As measured, Pb (zero magnetic field) is found to have a superconducting temperature of 7.26 K.
UPt3 (upper of two superconducting transitions (onset)) was studied experimentally, and its superconducting temperature equals 0.56 K.
Tl2Ba2CaCu2O8 (I4/mmm, Tl-2212) was studied experimentally, and its superconducting temperature equals 112 K.
As measured, TaC is found to have a superconducting temperature of 9.2 K.
YBa2Cu4O8 (polycrystal, 1-2-4, onset, O2-HIP at 930 C, 19.8% superconducting volume fraction) was studied experimentally, and its superconducting temperature equals 83 K.
As measured, Ti0.61Zr0.18Nb0.21 (cast and deformed) is found to have a superconducting temperature of 7 K.
As measured, La1.8Sr0.2CuO4 is found to have a superconducting temperature of 28 K.
As measured, Ti0.99Rh0.01 is found to have a superconducting temperature of 1.16 K.
RhTh (Cmcm, B_f) was studied experimentally, and its superconducting temperature equals 0.36 K.
As measured, Bi1.6Pb0.4Sr2Ca2Cu3O10 is found to have a superconducting temperature of 104 K.
As measured, TiV is found to have a superconducting temperature of 7.3 K.
As measured, Ti45Nb40Si15 (amorphous, melt-quenched amorphous alloy) is found to have a superconducting temperature of 5.1 K.
As measured, Ti0.2V0.8 (bcc) is found to have a superconducting temperature of 7.5 K.
As measured, Hg (solid, average isotopic mass 203.4 amu) is found to have a superconducting temperature of 4.146 K.
As measured, YBa2Cu3O6.95 is found to have a superconducting temperature of 90 K.
Zn (film, maximum reported for thin films) was studied experimentally, and its superconducting temperature equals 1.9 K.